Laboratory data

Task: give the experimental result for CaMgSi2O6 (polycrystal, diopside, average over crystal orientations, 298 K).
Answer: thermal conductivity 5.02 W/(m K)

Q: What thermal conductivity has been measured for GdVO4 (2% Yb-doped, in the basal plane)?
A: 7.1 W/(m K).

Task: give the experimental result for Mg (173 K).
Answer: thermal conductivity 178 W/(m K)

Task: give the experimental result for Ga2O3 (β, floating-zone grown, along [100]).
Answer: thermal conductivity 11 W/(m K)